Gd3Fe5O12 (Ia-3d, garnet, along [100], 296 K) | experimental | saturation magnetostriction 0.17 10⁻⁶
YFe2 (298 K) | experimental | saturation magnetostriction 1.7 10⁻⁶
Y3Fe4.8Ga0.2O12 (garnet, along [111], 300 K) | experimental | saturation magnetostriction -2.1 10⁻⁶
Co0.73Fe0.27 (film, as-deposited, effective value, maximum near this composition) | experimental | saturation magnetostriction 84 10⁻⁶